Mn13Al4Sb2Si2O28 (C2/m, at 589 nm, katoptrite, middle principal value) | experimental | refractive index 1.9